Task: give the experimental result for Li10(Ge0.5Si0.5)P2S12 (LGPS type, for Li).
Answer: activation energy of ionic conduction 26 kJ/mol

Q: What activation energy of ionic conduction has been measured for (Ba0.3Sr0.2La0.5)2(In0.8Fe0.2)2O5 (ceramic, cubic perovskite, oxide-ion part from fit of sigma*T; oxygen content 5+delta, for O, 973 to 1273 K)?
A: 111.2 kJ/mol.

Q: What activation energy of ionic conduction has been measured for (ZrO2)0.97(Y2O3)0.03 (ceramic, tetragonal, for O)?
A: 72 kJ/mol.

Q: What activation energy of ionic conduction has been measured for La10Si6O27 (P63/m, apatite, for O)?
A: 73.8 kJ/mol.

Q: What activation energy of ionic conduction has been measured for Li10GeP2S11.7O0.3 (LGPS type, for Li)?
A: 14.5 kJ/mol.

Task: give the experimental result for Na3.9Eu0.6P0.3Si2.7O9 (ceramic, N5-type (Na5YSi4O12 type), grain conductivity in glass-ceramic, for Na).
Answer: activation energy of ionic conduction 24.4 kJ/mol